Measured properties

When CeSi2 (I41/amd, ThSi2 type, along c) is measured, the unit cell is c = 13.86 Å.
When Fe0.85Cu0.15NbO4 (polycrystal, monoclinic, nominal composition, 298 K) is measured, the unit cell is a = 4.652 Å, b = 5.623 Å, c = 4.999 Å.
When SN (monoclinic, (SN)x polymer, residual monoclinic part after grinding) is measured, the unit cell is a = 4.04 Å, b = 4.429 Å, c = 7.849 Å.
Researchers measured YBa2Cu3O7 (film, top layer, PLD on SrTiO3 at 861 C, cation disorder) and found that its unit cell is c = 11.714 Å.